Measured properties

## Cr (77 K)
Experimental results
elastic constant C12: 90 GPa

## Mg2Si (adiabatic, 298 K)
Experimental results
elastic constant C12: 22 GPa

## GaN (hexagonal)
Experimental results
elastic constant C12: 160 GPa

## FeSiO3 (ferrosilite, 298 K)
Experimental results
elastic constant C12: 84 GPa

## Be (P63/mmc, hcp α, 99.1% pure, 298 K)
Experimental results
elastic constant C12: 20 GPa

## NaNO3 (R-3c, nitratine, 298 K)
Experimental results
elastic constant C12: 19 GPa

## InP (298 K)
Experimental results
elastic constant C12: 56 GPa

## LiBr (Fm-3m, NaCl type, adiabatic, 300 K)
Experimental results
elastic constant C12: 19 GPa

## Pb(Mg0.3333Nb0.6667)0.67Ti0.33O3 (constant electric field, poled)
Experimental results
elastic constant C12: 103 GPa

## Fe (Im-3m, bcc, 300 K)
Experimental results
elastic constant C12: 140 GPa

## Ag (293 K)
Experimental results
elastic constant C12: 92 GPa

## Gd3Ga5O12 (garnet, 293 K)
Experimental results
elastic constant C12: 116 GPa